Task: give the experimental result for As4La3 (I-43d, cI28 (Th3P4 type)).
Answer: superconducting temperature 0.6 K

Task: give the experimental result for V0.74Ga0.26 (Pm-3n, polycrystal, β, Cr3Si type, quenched after homogenization at 1150 C).
Answer: superconducting temperature 16 K

Q: What superconducting temperature has been measured for CdCNi3 (antiperovskite)?
A: 3 K.

Q: What superconducting temperature has been measured for HgBa2Ca2Cu3O8 (oxygen excess)?
A: 133 K.